Values from experiment

## Ag2CdSiS4 (orthorhombic, incongruent)
Experimental results
melting point: 745 °C

## RbO2
Experimental results
melting point: 540 °C

## LiYF4 (tetragonal)
Experimental results
melting point: 825 °C

## Zr2Rh (I4/mcm, CuAl2-type, incongruent (peritectic))
Experimental results
melting point: 1180 °C

## NbF5
Experimental results
melting point: 82 °C

## Pt20P7 (incongruent, peritectic formation temperature)
Experimental results
melting point: 590 °C

## Be
Experimental results
melting point: 1290 °C

## Os (uncertainty 100 C)
Experimental results
melting point: 3000 °C

## UIr (congruent)
Experimental results
melting point: 1470 °C

## BeO
Experimental results
melting point: 2570 °C

## NbC0.92 (composition from lattice parameter)
Experimental results
melting point: 3420 °C

## Cu2MnSiS4 (incongruent)
Experimental results
melting point: 1020 °C

## H2 (solid, para-hydrogen)
Experimental results
melting point: -259 °C

## GeS
Experimental results
melting point: 674 °C

## MoS2 (hexagonal)
Experimental results
melting point: 1750 °C

## AgSbSe2 (rhombohedral)
Experimental results
melting point: 637 °C

## NH4NO3 (phase I, cubic)
Experimental results
melting point: 170 °C

## PtAl3 (incongruent)
Experimental results
melting point: 1120 °C

## Tl2O (rhombohedral)
Experimental results
melting point: 579 °C

## Rh2Si
Experimental results
melting point: 1620 °C

## Li2BeF4 (incongruent)
Experimental results
melting point: 458 °C

## FOSO2F
Experimental results
melting point: -158 °C

## PbSe (Fm-3m, rock salt)
Experimental results
melting point: 1080 °C

## Ne (fcc)
Experimental results
melting point: -249 °C